Reported measurements

compound & method & static permittivity \\
\hline
Bi0.5Na0.5TiO3 (ceramic, perovskite, at 100 kHz, 95% dense, 298 K) & experiment & 705 \\
SiO2 (α-quartz, unclamped (constant stress), along a, 300 K) & experiment & 4.5 \\
Pb(Mg0.3333Nb0.6667)0.1Ti0.9O3 (film, perovskite, as-deposited sputtered film, possible TiO2 interface layer, 298 K) & experiment & 500 \\
CeTiNbO6 (Pnma, ceramic, aeschynite, at microwave frequency) & experiment & 54 \\
SiO2 (along z axis, along c) & experiment & 4.3 \\
Bi1.5ZnTa1.5O7 (ceramic, cubic pyrochlore, at microwave frequency) & experiment & 64 \\
InP & experiment & 12 \\
Pb0.55Bi0.45Ti0.55Sc0.225Fe0.225O3 (ceramic, perovskite) & experiment & 1130 \\